Experimental results

Task: give the experimental result for Ru0.5Pd0.5Sb3 (skutterudite).
Answer: unit cell a = 9.3 Å

Task: give the experimental result for SrTiO3 (Pm-3m, cubic).
Answer: unit cell a = 3.9 Å

Q: What unit cell has been measured for BaH2?
A: a = 6.79 Å, b = 7.83 Å, c = 4.17 Å.

Q: What unit cell has been measured for Co3N (hexagonal)?
A: a = 2.66 Å, c = 4.35 Å.

Q: What unit cell has been measured for MgSO3(H2O)3?
A: a = 9.39 Å, b = 9.58 Å, c = 5.52 Å.

Task: give the experimental result for CaSO4(H2O)0.5 (bassanite).
Answer: unit cell a = 12.03 Å, b = 6.93 Å, c = 12.67 Å

Task: give the experimental result for ZnGa2S4 (tetragonal).
Answer: unit cell c = 10.44 Å

Task: give the experimental result for NbB (orthorhombic).
Answer: unit cell a = 3.3 Å, b = 8.72 Å, c = 3.17 Å

Q: What unit cell has been measured for UAs (Fm-3m, NaCl type)?
A: a = 5.78 Å.

Task: give the experimental result for Ca4Al2(SO4)(OH)12(H2O)6 (monosulfate, hexagonal).
Answer: unit cell a = 5.76 Å, c = 26.79 Å

Q: What unit cell has been measured for Fe (Fm-3m, γ, fcc, 1223 K)?
A: a = 3.65 Å.

Q: What unit cell has been measured for LiFePO4 (olivine, axis setting with b longest, a shortest)?
A: a = 4.69 Å, b = 10.33 Å, c = 6.01 Å.

Q: What unit cell has been measured for Si3N4 (P31c, powder, α)?
A: a = 7.75 Å, c = 5.62 Å.

Task: give the experimental result for Ca0.82Ce0.24Nb0.90Ta0.62Ti0.50O6 (vigezzite, Pmnb setting).
Answer: unit cell a = 7.56 Å, b = 11.03 Å, c = 5.36 Å

Task: give the experimental result for Al70Ni16.5Co13.5 (decagonal quasicrystal, type I superstructure, period along tenfold axis, rounded, along c).
Answer: unit cell c = 8 Å

Task: give the experimental result for V (Im-3m, bcc, iodide-process metal).
Answer: unit cell a = 3.03 Å

Q: What unit cell has been measured for Cu1.86Fe0.80Sn0.99S4 (cubic)?
A: a = 5.42 Å.

Task: give the experimental result for Ca2SiO4 (P63/mmc, α, stabilised with Ba).
Answer: unit cell a = 5.58 Å, c = 7.15 Å

Task: give the experimental result for WO3 (monoclinic).
Answer: unit cell a = 7.29 Å, b = 7.52 Å

Q: What unit cell has been measured for CuNiBiS3 (mückeite)?
A: a = 7.51 Å, b = 12.55 Å, c = 4.88 Å.

Task: give the experimental result for Ce2Pt6Ga15 (P63/mmc, Sc0.67Fe2Si5 type).
Answer: unit cell a = 4.33 Å, c = 16.52 Å

Task: give the experimental result for CoP (orthorhombic).
Answer: unit cell a = 5.59 Å, b = 5.07 Å, c = 3.27 Å

Task: give the experimental result for In (face-centred tetragonal).
Answer: unit cell a = 4.6 Å, c = 4.95 Å

Q: What unit cell has been measured for Cs2HgSn3Se8 (orthorhombic)?
A: a = 7.92 Å, b = 12.67 Å, c = 18.54 Å.